Reported measurements

Q: What Seebeck coefficient has been measured for PbCu0.01Se (polycrystal, 2.3e+19 carriers per cm³, face-centred cubic, n-type, 300 K)?
A: -73 μV/K.

Q: What Seebeck coefficient has been measured for Bi2Te3 (film, 1e+20 carriers per cm³, n-type, (001)-oriented layered PLD film, 298 K)?
A: -186 μV/K.

Q: What Seebeck coefficient has been measured for Cr (absolute, converted from Cr-constantan thermocouple data, 253 K)?
A: 13 μV/K.

Task: give the experimental result for Ta (older Pb reference scale, 150 K).
Answer: Seebeck coefficient -0.8 μV/K

Task: give the experimental result for Bi2Te3 (1.1e+19 carriers per cm³, p-type, in the basal plane, 300 K).
Answer: Seebeck coefficient 245 μV/K

Q: What Seebeck coefficient has been measured for La (500 K)?
A: 2 μV/K.

Task: give the experimental result for Re (older Pb reference scale, 273 K).
Answer: Seebeck coefficient -5.03 μV/K

Q: What Seebeck coefficient has been measured for Ce (500 K)?
A: 5.2 μV/K.

Task: give the experimental result for V (80 K).
Answer: Seebeck coefficient 2.91 μV/K

Task: give the experimental result for Sb2Te3 (1e+20 carriers per cm³, p-type, in the basal plane, 300 K).
Answer: Seebeck coefficient 83 μV/K

Q: What Seebeck coefficient has been measured for Pt (1273.1 K)?
A: -20.05 μV/K.

Q: What Seebeck coefficient has been measured for TiS2 (3.4e+20 carriers per cm³, n-type, nonstoichiometric with interstitial Ti, in the basal plane, 298 K)?
A: -171 μV/K.